VC (298 to 1273 K) by measurement -> linear thermal expansion coefficient 7.2 10⁻⁶/K
RbCl (cubic, temperature range uncertain) by measurement -> linear thermal expansion coefficient 38 10⁻⁶/K
BaYCo2O6 (double perovskite, oxygen-deficient (O6-delta), high-temperature range, may include chemical expansion, 773 to 1173 K) by measurement -> linear thermal expansion coefficient 15 10⁻⁶/K
AlN (polycrystal, hexagonal, 300 K) by measurement -> linear thermal expansion coefficient 2.6 10⁻⁶/K
YAl3(BO3)4 (R32, along c) by measurement -> linear thermal expansion coefficient 12 10⁻⁶/K
Cu (polycrystal, annealed, commercial purity conductor) by measurement -> linear thermal expansion coefficient 17 10⁻⁶/K
ZnSe (F-43m, zinc blende) by measurement -> linear thermal expansion coefficient 7.4 10⁻⁶/K
Eu by measurement -> linear thermal expansion coefficient 33 10⁻⁶/K
Am (averaged over crystal directions, 300 K) by measurement -> linear thermal expansion coefficient 7.1 10⁻⁶/K
NbN (fcc) by measurement -> linear thermal expansion coefficient 10 10⁻⁶/K
Ga0.5In1.5Se3 (along c, 793 to 1003 K) by measurement -> linear thermal expansion coefficient 32 10⁻⁶/K
Ir (293 to 773 K) by measurement -> linear thermal expansion coefficient 7.2 10⁻⁶/K